compound & method & unit cell \\
\hline
BeO (alpha, 298 K) & experiment & a = 2.7 Å, c = 4.38 Å \\
NiZnSnO4 (Fd-3m, spinel) & experiment & a = 8.55 Å \\